Reported measurements

[lab-measured] V2GeC (MAX 211): bulk modulus = 165 GPa
[lab-measured] Ge (Fd-3m, diamond): bulk modulus = 76 GPa
[lab-measured] W (reciprocal of measured compressibility, 298 K): bulk modulus = 340 GPa
[lab-measured] H2O (amorphous, high-density amorphous ice, 77 K): bulk modulus = 9.9 GPa
[lab-measured] Ar (Fm-3m, fcc, adiabatic, 0 K): bulk modulus = 2.9 GPa
[lab-measured] NaCl (halite): bulk modulus = 24 GPa
[lab-measured] BC4N (hexagonal): bulk modulus = 18 GPa
[lab-measured] CuZn (cubic, from single-crystal elastic constants, 293 K): bulk modulus = 116 GPa
[lab-measured] AgMg (beta', 550 K): bulk modulus = 62 GPa
[lab-measured] Fe2SiO4 (isothermal, 700 K): bulk modulus = 126 GPa
[lab-measured] Fe0.924O (Fm-3m, wustite, adiabatic): bulk modulus = 144 GPa
[lab-measured] C (Fd-3m, diamond): bulk modulus = 442 GPa
[lab-measured] Mg0.9Fe0.1SiO3 (perovskite, isothermal): bulk modulus = 261 GPa
[lab-measured] SiC (ceramic, α, sintered, 773 K): bulk modulus = 197 GPa
[lab-measured] Fe3O4 (magnetite): bulk modulus = 183 GPa
[lab-measured] ZnO (hexagonal, Reuss value from single-crystal elastic constants, 293 K): bulk modulus = 144 GPa
[lab-measured] Na (Im-3m, bcc): bulk modulus = 7.3 GPa
[lab-measured] W (cubic, 298 K): bulk modulus = 310 GPa
[lab-measured] MnTe2 (Pnnm, marcasite): bulk modulus = 36 GPa
[lab-measured] ZnO (P63mc, wurtzite, average computed from measured stiffnesses): bulk modulus = 132 GPa
[lab-measured] NiO (trigonal, adiabatic, Hill average, 296 K): bulk modulus = 173 GPa
[lab-measured] Ba0.075Sr0.025Yb0.1Co4Sb12 (Im-3, polycrystal, filled skutterudite, 99.4% dense, ball milled and hot pressed, 298 K): bulk modulus = 86 GPa
[lab-measured] LiF (Fm-3m, rock salt, adiabatic, Hill average from single-crystal constants, 297 K): bulk modulus = 72 GPa
[lab-measured] Na0.55WO3 (tetragonal perovskite, singly tilted): bulk modulus = 105 GPa